Task: give the experimental result for WO2Cl2 (sublimes).
Answer: melting point 266 °C

Task: give the experimental result for InBr3 (approximate).
Answer: melting point 436 °C

Q: What melting point has been measured for Cu (oxygen-free copper, commercial sheet)?
A: 1083 °C.

Q: What melting point has been measured for Ca3Al2O6 (cubic, β form)?
A: 1535 °C.

Q: What melting point has been measured for Tb?
A: 1357 °C.

Q: What melting point has been measured for N2 (solid)?
A: -209.8 °C.

Q: What melting point has been measured for Ga?
A: 29.5 °C.

Task: give the experimental result for K2PdCl4.
Answer: melting point 525 °C

Q: What melting point has been measured for K2GeO3?
A: 823 °C.

Task: give the experimental result for MnI2 (incongruent).
Answer: melting point 640 °C

Q: What melting point has been measured for Al2O3 (in air)?
A: 2065 °C.

Task: give the experimental result for Y (hexagonal).
Answer: melting point 1522 °C

Task: give the experimental result for Li2CO3.
Answer: melting point 733 °C

Task: give the experimental result for Na2TiF6 (hexagonal, with decomposition and volatilisation).
Answer: melting point 700 °C

Task: give the experimental result for USi3 (incongruent, peritectic).
Answer: melting point 1510 °C

Q: What melting point has been measured for Bi12GeO20 (I23)?
A: 918 °C.